Experiment gives Ce2O3 (A-type) a formation enthalpy of -1803 kJ/mol. Experiment gives V3Si (cubic, 298 K) a formation enthalpy of -172.4 kJ/mol. Experiment gives Ag3AsO4 (298.15 K) a formation enthalpy of -634.29 kJ/mol. Experiment gives NaAlSiO4 (298 K) a formation enthalpy of -2092.8 kJ/mol. Experiment gives SrO (cubic) a formation enthalpy of -604 kJ/mol. Experiments find that Na3AlF6 (cryolite, 298 K) has a formation enthalpy of -3309.5 kJ/mol. Experiment gives PbS (galena, 298 K) a formation enthalpy of -100.4 kJ/mol. Experiments find that NiO (NaCl type) has a formation enthalpy of -240 kJ/mol. Experiments find that PdS (tetragonal, 298 K) has a formation enthalpy of -70.7 kJ/mol. Experiments find that Pb2SiO4 (amorphous, glass, 298.16 K) has a formation enthalpy of -1294 kJ/mol. Experiments find that SiO2 (low-tridymite, 298 K) has a formation enthalpy of -907.5 kJ/mol. Experiment gives Fe3O4 (cubic) a formation enthalpy of -1118 kJ/mol.